Experimental results

compound, source, static permittivity
"Bi0.47Na0.4371Ag0.0329Ba0.06TiO3 (ceramic, at 1 kHz, 298 K)", measured, 1050
"LiNbO3 (clamped, in the basal plane, 299 K)", measured, 45.6
"Ta2O5 (amorphous, film, sputtered, 230 nm thick, annealed at 150 C)", measured, 22.6
"NH4H2PO4 (constant strain (clamped), in the basal plane)", measured, 58
CdSe (labelled high frequency), measured, 10
"LiGaO2 (unclamped, eps11, along a)", measured, 7.18
"Li0.774Zr0.057NbO3 (ceramic, at microwave frequency)", measured, 33.01
"KTaO3 (approximate, low-temperature limit, 0 K)", measured, 4000
"LiTaO3 (3m, 1-50 kHz, congruent Li/Ta=0.946, along c)", measured, 41
"ZnO (hexagonal, point group 6mm, constant stress, along c)", measured, 11
"Bi12SiO20 (I23, ceramic, sillenite, microwave frequency, about 97% dense)", measured, 37.6
"Ta2O5 (film, RF magnetron sputtered from Ta2O5 target with reactive gas)", measured, 22.6